Values from experiment

NaClO3 by measurement -> piezoelectric coefficient d14 2.03 pC/N